Values from experiment

When RbTbS2 (R-3m, α-NaFeO2 type) is measured, the unit cell is a = 4.07 Å, c = 22.8 Å.

Researchers measured Cd0.4Fe1.6SnS4 and found that its unit cell is a = 10.46 Å.

Researchers measured AmN (Fm-3m, NaCl type) and found that its unit cell is a = 5.005 Å.

When ErMn4Al8 (I4/mmm, CeMn4Al8 type) is measured, the unit cell is a = 8.892 Å, c = 5.117 Å.

Researchers measured UFe2Th2 (T phase, orthorhombic) and found that its unit cell is a = 5.95 Å, b = 3.85 Å, c = 9.67 Å.

Researchers measured Hg2GeSe4 (tetragonal, low-temperature modification) and found that its unit cell is c = 11.28 Å.

When FeOCl is measured, the unit cell is b = 7.92 Å.

When V2GaN (P63/mmc, Cr2AlC type) is measured, the unit cell is c = 12.93 Å.

Researchers measured SiC (R3m, 15R) and found that its unit cell is c = 37.5 Å.

Researchers measured Mg6Al2(OH)16CO3(H2O)4 (manasseite) and found that its unit cell is a = 6.12 Å, c = 15.34 Å.

Researchers measured Li0.45CoO2 (R-3m) and found that its unit cell is a = 2.809 Å, c = 14.4 Å.

Researchers measured La2O2Se (P-3m1, hexagonal La2O3 type) and found that its unit cell is a = 4.07 Å, c = 7.124 Å.

When Si0.8Ge0.2 (Fd-3m, diamond, 298 K) is measured, the unit cell is a = 5.472 Å.

When NH4NO3 (I, 403 K) is measured, the unit cell is a = 4.36 Å.

When Mo0.65Re0.35 (Pm-3n, A15) is measured, the unit cell is a = 4.96 Å.

Researchers measured Gd (P63/mmc, A3) and found that its unit cell is a = 3.64 Å, c = 5.8 Å.